{"formula": "Ti3SiC2 (polycrystal)", "source": "experimental", "shear modulus [GPa]": 143}
{"formula": "CaF2 (polycrystal)", "source": "experimental", "shear modulus [GPa]": 42}
{"formula": "Al2O3 (ceramic, average over several tests, density 3.9 g/cm3)", "source": "experimental", "shear modulus [GPa]": 152}
{"formula": "Cu (polycrystal, wire softened by heating and quenching)", "source": "experimental", "shear modulus [GPa]": 46.38}
{"formula": "NH4Al(SO4)2(H2O)12 (Hill average of single-crystal constants, 298 K)", "source": "experimental", "shear modulus [GPa]": 7.73}
{"formula": "Ir (polycrystal, averaged literature data, extrapolated to 0 K with empirical linear temperature law, 0 K)", "source": "experimental", "shear modulus [GPa]": 226.53}
{"formula": "Pt (Fm-3m, fcc, annealed, 298 K)", "source": "experimental", "shear modulus [GPa]": 60.9}
{"formula": "GeSe2 (amorphous)", "source": "experimental", "shear modulus [GPa]": 10}